Values from experiment

NbSn2 (CuMg2 type, incongruent, peritectic) | measured | melting point 860 °C
ReSi (incongruent (peritectic)) | measured | melting point 1820 °C
Ni2B (I4/mcm, CuAl2 type) | measured | melting point 1100 °C
Li3Hg | measured | melting point 375 °C
FeSO4(H2O)7 (monoclinic) | measured | melting point 64 °C
S (molecular S8) | measured | melting point 112.8 °C
BrCl (solid) | measured | melting point -66 °C
YBa2Cu3O7 (incongruent (peritectic), in air, approximate, oxygen-deficient O7-delta) | measured | melting point 1030 °C